Reported measurements

| formula | Curie temperature [K], lab-measured |
|---|---|
| Dy (lower transition, antiferromagnetic above) | 85 |
| Co1.8Fe0.4Ti0.8O4 | 200 |
| La0.9Ba0.1MnO3 | 181 |
| MnAs (P63/mmc, NiAs type, first-order transition to paramagnetic MnP-type, on heating) | 318 |
| TbGa (Cmcm) | 158 |
| EuErCuSe3 (Cmcm, KZrCuS3 type) | 4.7 |
| Eu0.70Sr0.30S | 8.45 |
| BaFe12O19 (P63/mmc, magnetoplumbite) | 740 |
| Gd (contains some Gd2O3) | 292.5 |
| La0.7Ca0.3MnO3 (film) | 260 |
| FePd (Fm-3m, disordered fcc) | 703 |
| La0.6667Sr0.3333MnO3 | 361 |